[lab-measured] CoNb3S6 (P6322, ordered 2s-NbS2 type, Nb(2) site, shorter of two, for Nb-S): bond length = 2.47 Å
[lab-measured] Fe0.5Cu0.5Cr2S4 (F-43m, powder, cation-ordered spinel, for Cu-S, 298 K): bond length = 2.32 Å
[lab-measured] Pr2Mn17C1.77 (Pr2Mn17C3-x type, average distance, for Pr-C): bond length = 2.566 Å
[lab-measured] K4Nb6Cl18 (within Nb6 octahedral cluster, for Nb-Nb): bond length = 2.91 Å
[lab-measured] KMg3(Si3Al)O10F2 (1M mica, mean over O and F, octahedral M1 site, for Mg-O): bond length = 2.063 Å
[lab-measured] BiCl3 (short bonds within the molecule, for Bi-Cl): bond length = 2.5 Å
[lab-measured] In0.6Li1.2VO4 (Cmcm, orthorhombic, for V-O): bond length = 1.68 Å
[lab-measured] CaWO4 (I41/a, scheelite, shorter of two distances, for Ca-O): bond length = 2.438 Å
[lab-measured] Nd2Si2O7 (P212121, orthorhombic P212121, shortest bond, Si(2) site, for Si-O): bond length = 1.604 Å
[lab-measured] Zr (for Zr-Zr, 298 K): bond length = 3.179 Å
[lab-measured] BP (zincblende, for B-P): bond length = 1.97 Å
[lab-measured] Ba(HSO4)2(H2SO4)3 (mean S-OH (protonated O) in H2SO4 groups, for S-O): bond length = 1.532 Å